[lab-measured] CuGaSiTe4 (tetragonal, experimental density): density = 5.3 g/cm³
[lab-measured] Na4Cs2U2(SiS4)2(Si2S8) (monoclinic, calculated from X-ray cell): density = 3.5 g/cm³
[lab-measured] Ru (P63/mmc, hcp, 293 K): density = 12 g/cm³
[lab-measured] Sn (gray tin, cubic): density = 5.8 g/cm³
[lab-measured] Li2Te: density = 3.4 g/cm³
[lab-measured] Ag2Se (high-naumannite, cubic, 443 K): density = 7.9 g/cm³
[lab-measured] YBa2Cu3O7 (theoretical (fully dense) density): density = 6.4 g/cm³
[lab-measured] NH4Cl (CsCl type, 293 K): density = 1.5 g/cm³
[lab-measured] (NH4)3GaF6: density = 2.1 g/cm³
[lab-measured] NiCO3 (R-3c, calcite type, 299 K): density = 4.4 g/cm³
[lab-measured] CuFe0.53Ge0.47S2 (tetragonal): density = 4.2 g/cm³
[lab-measured] FeSiO3 (Pbca, orthoferrosilite, 298 K): density = 4 g/cm³
[lab-measured] Rb (Im-3m, bcc, 273 K): density = 1.5 g/cm³
[lab-measured] Sr2Si3: density = 3.2 g/cm³
[lab-measured] Cu2HgGeS4 (high-temperature orthorhombic, calculated from X-ray cell): density = 5.5 g/cm³
[lab-measured] Yb2Si2O7 (powder, type C (monoclinic), 293 K): density = 6 g/cm³
[lab-measured] SrCO3 (strontianite, specific gravity of mineral): density = 3.8 g/cm³
[lab-measured] Cu9S5 (digenite): density = 5.6 g/cm³
[lab-measured] H2O (ice I, bulk ice, 273 K): density = 0.92 g/cm³
[lab-measured] (NH4)3CoCl5 (Pnma, powder): density = 1.8 g/cm³
[lab-measured] Nb2O5 (293 K): density = 4.5 g/cm³
[lab-measured] HfC (theoretical density): density = 13 g/cm³
[lab-measured] Sm: density = 7.5 g/cm³
[lab-measured] MoO3 (film, anodic passive film on the metal): density = 4.5 g/cm³
[lab-measured] Ag7GeSe5I (cubic, experimental density): density = 6.7 g/cm³
[lab-measured] Ag0.984Al0.016 (294 K): density = 10 g/cm³
[lab-measured] AsS (pararealgar): density = 3.5 g/cm³
[lab-measured] HgF2(H2O)2 (Pbcn): density = 5.7 g/cm³
[lab-measured] Fe2.888GeTe2 (hexagonal, calculated from lattice parameters, 298 K): density = 7.2 g/cm³
[lab-measured] Fe (purified, 0.05% impurities): density = 7.9 g/cm³
[lab-measured] Sb2O4 (orthorhombic, 298 K): density = 6.6 g/cm³
[lab-measured] ErSi (TlI type): density = 7.9 g/cm³